| composition | diffusion prefactor D0 [cm²/s], experimental |
|---|---|
| V (dilute limit, for H) | 0.00031 |